{"formula": "As2S3 (monoclinic)", "source": "measured", "heat of fusion [kJ/mol]": 28.7}
{"formula": "WO3", "source": "measured", "heat of fusion [kJ/mol]": 73.429}